CeCu2Si2 (tetragonal) by measurement -> superconducting temperature 0.6 K
SnMo6Se8 (Chevrel) by measurement -> superconducting temperature 4.8 K
Nb3Sn (A-15) by measurement -> superconducting temperature 18 K
Rb2CsC60 (Fm-3m, fcc, cryolite structure) by measurement -> superconducting temperature 31 K
Ga (orthorhombic) by measurement -> superconducting temperature 1.087 K
Sc16.75Zr16.75Nb16.75Ta16.75Rh16.5Pd16.5 (Pm-3m, CsCl type) by measurement -> superconducting temperature 4.2 K
HgBa2CuO4 (polycrystal) by measurement -> superconducting temperature 95 K
Ba0.55K0.45BiO3 by measurement -> superconducting temperature 28 K
CaKFe4As4 by measurement -> superconducting temperature 35 K
Bi2Pd (C2/m, α) by measurement -> superconducting temperature 1.7 K
Nb0.35Ti0.15Zr0.50 by measurement -> superconducting temperature 8.6 K
NbN (film, 12.1 nm thick film, transition width 0.3 K) by measurement -> superconducting temperature 14.7 K